## Li
Measured results
bulk modulus: 13.1 GPa

## InSb (adiabatic, 298 K)
Measured results
bulk modulus: 46.9 GPa